Cu (1273 K) | experimental | density 8360 kg/m³
Cu (fcc, solid at the melting point, 1356 K) | experimental | density 8380 kg/m³